Measured properties

GdB6 (293 K) | measured | resistivity 44.7 μΩ cm